{"formula": "AlN (P63mc, wurtzite, along c)", "source": "experimental", "electronic permittivity": 4.36}
{"formula": "CdSe (P63mc, wurtzite, in the basal plane, 300 K)", "source": "experimental", "electronic permittivity": 6.2}
{"formula": "NaBr", "source": "experimental", "electronic permittivity": 2.6}
{"formula": "GaN (P63mc, wurtzite)", "source": "experimental", "electronic permittivity": 5}